Experimental results

Experiments find that C (Fd-3m, diamond) has a Debye temperature of 2246 K.
Experiment gives Hg (solid, calorimetric) a Debye temperature of 96 K.
Experiment gives AgBr (Debye fit near T/theta = 0.3, calorimetric) a Debye temperature of 140 K.
Experiments find that XeF4 (solid, stated as somewhat uncertain) has a Debye temperature of 122 K.
Experiment gives Na (referred to 0 K) a Debye temperature of 156 K.
Experiments find that Cu (extrapolated to 0 K, elastic, 0 K) has a Debye temperature of 344.4 K.
Experiments find that Li0.9Mo6O17 (purple bronze, calorimetric) has a Debye temperature of 365 K.
Experiments find that Cu (from specific heat at moderately high temperatures, calorimetric) has a Debye temperature of 313 K.
Experiment gives Al (Fm-3m, fcc, from specific heat between θ/2 and θ, calorimetric) a Debye temperature of 380 K.
Experiments find that Cu0.8023Zn0.1977 (α, Debye model fit to specific heat, calorimetric) has a Debye temperature of 302 K.
Experiments find that Rh (calorimetric, 1.2 to 2 K) has a Debye temperature of 478 K.
Experiment gives Rh (chosen to fit specific heat at 100-300 K, calorimetric, 100 to 300 K) a Debye temperature of 370 K.
Experiments find that Fe (bcc (α), 0 K) has a Debye temperature of 457 K.
Experiments find that Fe (limit at 0 K, calorimetric) has a Debye temperature of 445 K.
Experiments find that Fe has a Debye temperature of 462 K.
Experiment gives Sn (Fd-3m, grey tin, diamond cubic, from specific heat between θ/2 and θ, calorimetric) a Debye temperature of 260 K.
Experiments find that AlP (300 K) has a Debye temperature of 687 K.
Experiments find that BaGe5 (clathrate-related, calorimetric) has a Debye temperature of 233 K.
Experiment gives Al (approximate, Bloch-Grüneisen characteristic temperature, resistivity) a Debye temperature of 395 K.
Experiment gives Cr (from integration over measured phonon spectrum) a Debye temperature of 464 K.
Experiment gives Cs (0 K) a Debye temperature of 40 K.
Experiments find that Ru (298 K) has a Debye temperature of 415 K.
Experiments find that Rb (Im-3m, bcc) has a Debye temperature of 55.5 K.
Experiments find that LiF (calorimetric) has a Debye temperature of 607 K.
Experiments find that Al (elastic) has a Debye temperature of 399 K.
Experiment gives Rh (from about half the Debye temperature up to it, calorimetric) a Debye temperature of 350 K.
Experiment gives KI (Fm-3m, NaCl type, calorimetric) a Debye temperature of 156 K.
Experiment gives Tm2O3 (Ia-3, polycrystal, Mn2O3 type, 96% dense, elastic, 293 K) a Debye temperature of 365.6 K.
Experiments find that Cu2Se (Fm-3m, α) has a Debye temperature of 235 K.
Experiments find that Ga (from liquid-helium-range heat capacity, calorimetric) has a Debye temperature of 320 K.
Experiment gives KCl (from low-temperature heat capacity at T, calorimetric, 14 K) a Debye temperature of 213 K.
Experiments find that SnTe (thermodynamic Debye temperature, calorimetric) has a Debye temperature of 130 K.